{"formula": "Ag0.9675Sb0.0325 (for Ag)", "source": "lab-measured", "activation energy of diffusion [kcal/mol]": 27.8}
{"formula": "Zn (for Au, in the basal plane, 588 to 688 K)", "source": "lab-measured", "activation energy of diffusion [kcal/mol]": 29.72}
{"formula": "Nb0.25Ti0.75 (polycrystal, for U, 1173 to 1673 K)", "source": "lab-measured", "activation energy of diffusion [kcal/mol]": 54}
{"formula": "Co0.043Ni0.957 (polycrystal, contains 0.1-0.2% Mg, for Ni, 1483 to 1643 K)", "source": "lab-measured", "activation energy of diffusion [kcal/mol]": 68}